[experimental] Ga2O3 (film, donor, for Si): defect level below the conduction band = 0.036 eV
[experimental] Si (single acceptor, negative-U defect, for interstitial B): defect level below the conduction band = 0.37 eV
[experimental] GaP (isoelectronic acceptor, N on P site, for N): defect level below the conduction band = 0.01 eV
[experimental] Ge (double donor, (+/2+), for self-interstitial): defect level below the conduction band = 0.08 eV
[experimental] Ga2O3 (β, E2 trap, Fe on Ga site, Czochralski crystal, for Fe): defect level below the conduction band = 0.74 eV
[experimental] Si0.95Ge0.05 (film, relaxed epilayer, n-type Sb-doped, apparent activation energy, for O-vacancy pair (A-centre)): defect level below the conduction band = 0.158 eV
[experimental] Si (double donor, singly ionised Te+, substitutional, diffused, for Te): defect level below the conduction band = 0.4108 eV
[experimental] GaP (electron trap, thermal emission activation energy, for Zn-O nearest-neighbour pair): defect level below the conduction band = 0.285 eV
[experimental] Si (donor, for Mn-Al pair): defect level below the conduction band = 0.45 eV
[experimental] Si (acceptor, for Pt): defect level below the conduction band = 0.26 eV
[experimental] GaAs (electron trap, near active/buffer layer interface of MESFET, for EL2): defect level below the conduction band = 0.84 eV
[experimental] Si (acceptor, charge transition -/0, Kr-ion irradiated Cz-Si, for divacancy): defect level below the conduction band = 0.4 eV
[experimental] Si (acceptor, approximate value, for Co): defect level below the conduction band = 0.4 eV
[experimental] CdTe (donor, extrapolated to infinite dilution, for In): defect level below the conduction band = 0.014 eV
[experimental] Si (acceptor, interstitial Fe, substitutional Zn, for Fe-Zn pair): defect level below the conduction band = 0.47 eV
[experimental] SrAl2O4 (2+ ground state, optical photoionization threshold, approximate, for Eu): defect level below the conduction band = 3.1 eV
[experimental] Si (acceptor, atomic configuration uncertain, for Pt): defect level below the conduction band = 0.25 eV
[experimental] Si (double acceptor, second level (-/2-), n-type Si, for Zn): defect level below the conduction band = 0.55 eV
[experimental] SiC (P63mc, 6H, quasi-cubic sites, tentative identification, thermal activation energy, for carbon vacancy-carbon antisite complex): defect level below the conduction band = 0.4 eV
[experimental] GaAs (deep acceptor, Cr3+/Cr2+; semi-insulating, for Cr): defect level below the conduction band = 0.77 eV
[experimental] NaCl (thermal ionization energy of F' centre, from thermal lifetime, for F' centre (anion vacancy with two electrons)): defect level below the conduction band = 1 eV
[experimental] Si (donor, substitutional on Si site, for P): defect level below the conduction band = 0.04 eV
[experimental] Si (donor, for As, 298 K): defect level below the conduction band = 0.05 eV
[experimental] GaP (F-43m, donor, for Se): defect level below the conduction band = 0.105 eV
[experimental] Si (substitutional, for Pt): defect level below the conduction band = 0.23 eV
[experimental] ZnO (donor, for Zn interstitial): defect level below the conduction band = 0.05 eV
[experimental] Si (electron trap E2, n-type Czochralski, for carbon-oxygen-hydrogen complex): defect level below the conduction band = 0.14 eV
[experimental] CaAl2O4 (2+ ground state, optical photoionization threshold, approximate, for Eu): defect level below the conduction band = 3 eV
[experimental] SiC (P63mc, 6H, donor, shallower of two levels, for P): defect level below the conduction band = 0.085 eV
[experimental] Ga2O3 (film, β, donor, Si-doped film, for O vacancy): defect level below the conduction band = 1.37 eV
[experimental] GaP (F-43m, zincblende, recombination centre, Cd on Ga site, O on P site, for Cd-O pair): defect level below the conduction band = 0.4 eV
[experimental] GaN (deep level, for Si): defect level below the conduction band = 0.4 eV